Values from experiment

Experiments find that CdTe (film, in the near infrared) has a refractive index of 3.05.
Experiment gives Ca3Si2O7 (Ima2, at 589 nm, kilchoanite, least principal value) a refractive index of 1.647.
Experiment gives (UO2)2CO3(OH)2(H2O)4 (P21/c, at 589 nm, oswaldpeetersite, greatest principal value) a refractive index of 1.712.
Experiments find that MnSiF6(H2O)6 (at 589 nm, middle principal value) has a refractive index of 1.357.
Experiment gives Ca0.585Sr0.415SiO3 (at 589 nm, 50 wt% SrSiO3, greatest principal value) a refractive index of 1.646.
Experiment gives Na2Fe5(Si8O22)(OH)2 (at 589 nm, riebeckite, middle principal value) a refractive index of 1.683.
Experiment gives Mg9Si4O16F2 (at 589 nm, clinohumite, synthetic pure F compound, greatest principal value) a refractive index of 1.636.
Experiment gives K2SO4 (at 656.3 nm, arcanite, middle principal value) a refractive index of 1.4928.
Experiments find that Fe2Si2O7(H2O)4 (at 589 nm, canbyite, single tabulated value) has a refractive index of 1.58.
Experiments find that TlCr(SO4)2(H2O)12 (at 718 nm, alum, 282 to 298 K) has a refractive index of 1.5169.
Experiment gives Na4TiNb2Si4O17(Na3PO4)2 (at 589 nm, vuonnemite, greatest principal value) a refractive index of 1.681.
Experiment gives SiO2 (at 589 nm, tridymite (orthorhombic), least principal value) a refractive index of 1.469.
Experiment gives Fe3Al2(SiO4)3 (at 589 nm, almandine garnet, natural mineral) a refractive index of 1.83.
Experiments find that LiTaO3 (at 632.8 nm, 3m, congruent Li/Ta=0.946, along c) has a refractive index of 2.18.
Experiments find that BN (at 589 nm, hexagonal graphite-like, in the basal plane) has a refractive index of 2.08.
Experiment gives ZnO (P63mc, at 589 nm, zincite) a refractive index of 2.013.
Experiment gives Al (film, at 546 nm, evaporated) a refractive index of 0.82.
Experiment gives SiO2 (amorphous, film, at 633 nm, ion-beam sputtered, as deposited, 712.1 nm thick, highest of nine deposition conditions) a refractive index of 1.49.
Experiment gives Ge (low-loss region, rounded) a refractive index of 4.
Experiment gives K1.65(NH4)0.35SO4 (at 589 nm, taylorite (NH4-arcanite), approximate composition, least principal value) a refractive index of 1.5008.
Experiment gives CaZn2(PO4)2(H2O)2 (at 589 nm, scholzite, least principal value) a refractive index of 1.581.
Experiment gives TiO2 (at 633 nm, in the basal plane, 298 K) a refractive index of 2.58.
Experiment gives B (film, at 1000 nm) a refractive index of 3.3.
Experiment gives Ca(UO2)2(PO4)2(H2O)10 (at 589 nm, autunite, in the basal plane) a refractive index of 1.577.